formula & method & melting point [°C] \\
\hline
Mg (99.8% purity) & experiment & 650 \\